compound & method & activation energy of diffusion [eV] \\
\hline
V6C5 (disordered V6C5, for C, 1973 to 2473 K) & experiment & 3.686 \\
Si (intrinsic, D normalised by p/ni, for B, 883 to 1083 K) & experiment & 3.45 \\